Reported measurements

Ir (enthalpy of atomization at 298.15 K, 298.15 K) by measurement -> cohesive energy 665 kJ/mol